{"formula": "TiO2 (923 K)", "source": "measured", "microindentation hardness [GPa]": 2}